formula & method & superconducting temperature [K] \\
\hline
Bi2Sr2Ca3Cu4O12 (2234) & experiment & 90 \\
Nb3Sn0.3Sb0.7 (Pm-3n, Cr3Si type) & experiment & 6.8 \\
Nb0.962O0.038 (Im-3m, A2) & experiment & 5.84 \\
UPd2Al3 (film) & experiment & 1.6 \\